Measured properties

## Ag (99.9% pure, 293 K)
Measured results
thermal conductivity: 406.8 W/(m K)